Se (hexagonal) has a band gap of 1.8 eV. The band gap of Gd2SnSe5 is 1.7 eV.